Laboratory data

Measurements on Cu (polycrystal, electrolytic tough pitch copper, about 99.95% Cu) yield a Young's modulus of 117 GPa. Measurements on BaTiO3 (ceramic, poled, short-circuit, derived from measured elastic constants, in the basal plane) yield a Young's modulus of 117 GPa.